Values from experiment

CaB6 (120 g load) | experimental | microindentation hardness 3150 kgf/mm²
MoB2 (hexagonal) | experimental | microindentation hardness 1200 kgf/mm²
ZrC (Fm-3m, B1) | experimental | microindentation hardness 2700 kgf/mm²
Mo2B (100 g load) | experimental | microindentation hardness 1660 kgf/mm²
Zn (film, electrodeposited, fine-grained) | experimental | microindentation hardness 56 kgf/mm²
VC0.91 (carbide phase in Co-cemented carbide) | experimental | microindentation hardness 2250 kgf/mm²
Cu2GeSe3 (tetragonal, usually 50 g load) | experimental | microindentation hardness 391 kgf/mm²
MoAl5 | experimental | microindentation hardness 366 kgf/mm²